formula, source, Debye temperature [K]
"Al (Fm-3m, fcc, elastic)", measured, 438
"Si (Fd-3m, 1e+18 carriers per cm³, diamond structure, low-temperature limit, boron-doped p-type, calorimetric)", measured, 658
Th0.9989U0.0011 (calorimetric), measured, 161.7
"LaC1.35 (I-43d, sesquicarbide, Pu2C3 type, calorimetric)", measured, 318
"Ar (Fm-3m, fcc)", measured, 85
Ta (extrapolated to infinite temperature), measured, 247
"H2O (ice, approximate value)", measured, 200
"SiO2 (amorphous, elastic)", measured, 495
"Ru (hcp, 0 K)", measured, 600
Sb2Te3 (rhombohedral), measured, 179
YB6 (diffraction), measured, 570
Gd2(SO4)3(H2O)8, measured, 105